## GaAs (p-p heterojunction, charge transfer, with AlAs)
Measured results
size of the valence band offset: 0.45 eV

## SrTiO3 (film, depends on oxygen content, with Si, Si's edge is higher)
Measured results
size of the valence band offset: 2.6 eV

## GaN ((0001) face, with InN)
Measured results
size of the valence band offset: 0.7 eV

## ZnSe (average value, annealed crystalline ZnSe on GaAs(110), with GaAs)
Measured results
size of the valence band offset: 1 eV

## ZnTe (with HgTe)
Measured results
size of the valence band offset: 0.3 eV

## GaAs (with HfO2, GaAs's edge is higher)
Measured results
size of the valence band offset: 2.9 eV

## Si3N4 (film, C is epitaxial graphene on 6H-SiC, with C, C's edge is higher)
Measured results
size of the valence band offset: 2.7 eV

## AlN (film, wurtzite, AlN grown on 6H-SiC, strained, extrapolated to zero thickness, with SiC)
Measured results
size of the valence band offset: 1.7 eV

## Al2O3 (film, sputtered Al2O3, type II, with Ga2O3, Al2O3's edge is higher)
Measured results
size of the valence band offset: 0.86 eV

## Ge ((100) face, with Lu2O3, Ge's edge is higher)
Measured results
size of the valence band offset: 2.9 eV

## Ta2O5 (film, with Si, Si's edge is higher)
Measured results
size of the valence band offset: 3.2 eV

## ZnSe (as-grown Ge overlayer on cleaved ZnSe, with Ge)
Measured results
size of the valence band offset: 1.4 eV

## ZnSe (Zn-rich interface, with BeTe)
Measured results
size of the valence band offset: 1.3 eV

## ZnTe (amorphous Ge on cleaved ZnTe, with Ge)
Measured results
size of the valence band offset: 0.95 eV

## GaAs (with Ga0.51In0.49P)
Measured results
size of the valence band offset: 0.28 eV

## Lu2O3 (film, ALD film, with Ge, Ge's edge is higher)
Measured results
size of the valence band offset: 2.9 eV